Measured properties

formula, source, unit cell
"CaRu2P2 (I4/mmm, ThCr2Si2 type)", lab-measured, "a = 4.05 Å, c = 9.77 Å"
"Ca2.7Sr0.3Co4O9 (powder, misfit-layered cobaltite, CoO2 sublattice of misfit structure, oxygen content 9+delta)", lab-measured, b = 2.83 Å